| composition | magnetic order, measured |
|---|---|
| NdVO3 (Pnma, GdFeO3-type perovskite, C-type spin order of V) | antiferromagnetic |
| CrF2 | antiferromagnetic |
| HoFeO3 (Pnma, canted, weak ferromagnetism) | antiferromagnetic |
| BiFeO3 (rhombohedral) | antiferromagnetic |
| LiMnPO4 (Pnma, olivine) | antiferromagnetic |
| MnPd (CuAu I type) | antiferromagnetic |